Laboratory data

composition & method & melting point [°C] \\
\hline
V2As (in vacuum) & experiment & 1345 \\
Be (Im-3m, bcc) & experiment & 1282 \\